- Cu (purity >99.5%, 293 K): heat capacity (experimental) 24.1 J/(mol K)
- CrCl2 (298 K): heat capacity (experimental) 71.24 J/(mol K)
- CdI2 (α, C6, 298 K): heat capacity (experimental) 77.53 J/(mol K)
- HgI2 (298 K): heat capacity (experimental) 77.4 J/(mol K)
- Co (β (HCP)): heat capacity (experimental) 25 J/(mol K)
- Tl (α, 291 K): heat capacity (experimental) 27.02 J/(mol K)
- Fe3Al2Si3O12 (Ia-3d, almandine (garnet)): heat capacity (experimental) 356 J/(mol K)
- Al (298.15 K): heat capacity (experimental) 24.35 J/(mol K)
- Al2O3(H2O)3 (gibbsite, 298 K): heat capacity (experimental) 183.47 J/(mol K)
- Ni (273 K): heat capacity (experimental) 25.17 J/(mol K)
- Ba(OH)2(H2O)8: heat capacity (experimental) 368 J/(mol K)
- Cd (γ): heat capacity (experimental) 25.98 J/(mol K)